Measured properties

[experimental] ZnLa6Ge2S14: unit cell = a = 10.34 Å
[experimental] Ca0.936Mg0.064CO3 (R-3c, calcite): unit cell = a = 4.967 Å, c = 16.963 Å
[experimental] TiO2 (I41/amd, anatase, C-centred cell with 8 formula units): unit cell = a = 5.36 Å, c = 9.53 Å
[experimental] SiO2 (coesite): unit cell = a = 7.15 Å, b = 12.4 Å, c = 7.15 Å
[experimental] CuIn0.75Ga0.25Se2 (I-42d, film, chalcopyrite, sputtered, Cu/(In+Ga) about 0.95-1.1): unit cell = a = 5.703 Å, c = 11.385 Å
[experimental] TaFeTe4 (β, after heating to 450 °C, coexisting with α phase): unit cell = c = 13.22 Å
[experimental] Fe0.930O (Fm-3m, wüstite, rocksalt type): unit cell = a = 4.292 Å
[experimental] Er6Cu8Ge8 (Gd6Cu8Ge8 type): unit cell = a = 13.79 Å, b = 6.617 Å, c = 4.153 Å
[experimental] Re2O7(H2O)2: unit cell = a = 8.82 Å, b = 8.89 Å, c = 5.03 Å
[experimental] Li7AmO6 (powder, Li7BiO6 type, hexagonal): unit cell = a = 5.54 Å, c = 15.65 Å
[experimental] TiTe (P63/mmc, NiAs type (B8)): unit cell = a = 3.83 Å, c = 6.39 Å
[experimental] Lu0.275Rh0.725 (Fd-3m, C15): unit cell = a = 7.355 Å
[experimental] AlAs: unit cell = a = 5.662 Å
[experimental] BaBr2 (PbCl2 type): unit cell = a = 9.838 Å, b = 8.247 Å, c = 4.948 Å
[experimental] NbN (hexagonal): unit cell = a = 2.942 Å, c = 5.507 Å
[experimental] MgFe2O4 (Fd-3m, spinel, inversion 0.90): unit cell = a = 8.36 Å
[experimental] AuErPd2 (P63/mmc, Ni3Ti type): unit cell = a = 5.76 Å, c = 9.52 Å
[experimental] FePt (film, fcc, as-deposited, in FePt/Au multilayer): unit cell = a = 3.84 Å
[experimental] Li0.35MoO3: unit cell = a = 24.54 Å, b = 7.45 Å, c = 15.11 Å
[experimental] PuBr3 (orthorhombic): unit cell = a = 4.097 Å, b = 12.617 Å, c = 9.147 Å
[experimental] Al6N4O3 (12H): unit cell = a = 3.041 Å
[experimental] SrB2Si2O8 (pekovite): unit cell = a = 8.155 Å, b = 7.919 Å, c = 8.921 Å
[experimental] La0.8Ca0.2CoO3 (powder, rhombohedral perovskite, hexagonal axes): unit cell = a = 5.437 Å, c = 13.109 Å
[experimental] TmI2 (CaI2 type): unit cell = a = 4.52 Å, c = 6.976 Å